Table 7. Energy gap of some solids
Material	$E_g$ (eV)
IrSi3	0
ThIrSi	0
IrW3	0
HfIrSi	0